Band-gap energy
- Ga0.6In0.4Sb: 0.4 eV
- Ga2.25As0.75Se2.25: 1.7 eV